Measured properties

- DySb (Fm-3m, NaCl type, 4f, 5K final state, shoulder, vs Fermi level, for Dy): core-level binding energy (experimental) 11.5 eV
- KI (3p1/2, relative to conduction band bottom, for I): core-level binding energy (experimental) 933.8 eV
- Te (4d5/2, for Te): core-level binding energy (experimental) 40 eV
- Bi2MoO6 (powder, orthorhombic, 3d5/2, Mo6+ component, oxygen-deficient sample, C 1s at 284.8 eV, for Mo): core-level binding energy (experimental) 232.39 eV
- In2S3 (3d5/2, for In): core-level binding energy (experimental) 444.3 eV
- AgCuSe (3d5/2, for Ag): core-level binding energy (experimental) 367.9 eV
- Ru (3p1/2, for Ru): core-level binding energy (experimental) 483.7 eV
- SiO2 (amorphous, film, 2p, calibrated to carbon line, for Si): core-level binding energy (experimental) 103.3 eV
- Cu (3s, for Cu): core-level binding energy (experimental) 120 eV
- La2Hf2O7 (Fd-3m, film, pyrochlore, 4f5/2, approximate, C 1s at 284.6 eV, for Hf): core-level binding energy (experimental) 19 eV
- Cu0.9Pd0.1 (3s1/2, for Cu): core-level binding energy (experimental) 121.8 eV
- Li (1s, relative to vacuum level, for Li): core-level binding energy (experimental) 57.2 eV
- WSe2 (monolayer, 4f5/2, undoped, for W): core-level binding energy (experimental) 35.2 eV
- K2TeO4 (3d5/2, for Te): core-level binding energy (experimental) 576.4 eV
- SN (1s1/2, polymeric (SN)x, for N): core-level binding energy (experimental) 397.3 eV
- MoO2 (Mo 3d5/2, for Mo): core-level binding energy (experimental) 229.4 eV
- ZrCr2H3.8 (3d5/2, relative to Fermi level, for Zr): core-level binding energy (experimental) 179.5 eV
- MoS2 (film, Mo 3d3/2, Mo4+ component in Ce-Ti-doped sputtered coating, C 1s at 284.8 eV, for Mo): core-level binding energy (experimental) 232.2 eV
- Fe3O4 (powder, Fe 2p3/2, commercial powder, surface partly oxidised, for Fe): core-level binding energy (experimental) 710.6 eV
- MnCl2 (2p3/2, for Mn): core-level binding energy (experimental) 642.1 eV
- Sr (4s, for Sr): core-level binding energy (experimental) 38 eV
- Ba0.9Sr0.1TiO3 (film, 3d3/2, C 1s at 284.8 eV, nominal composition, nanorod coating with minor TiO2, for Sr): core-level binding energy (experimental) 134.4 eV
- KOH (O 1s, average of database entries, for O): core-level binding energy (experimental) 531.7 eV
- Ni (L1 (2s), relative to Fermi level, for Ni): core-level binding energy (experimental) 1007.4 eV